Reported measurements

By experiment, one obtains for La0.45Pr0.05Ca0.5MnO3 (polycrystal) a unit cell of a = 5.415 Å, b = 7.637 Å, c = 5.431 Å.
By experiment, one obtains for CdI2 (hexagonal) a unit cell of a = 4.23 Å, c = 6.85 Å.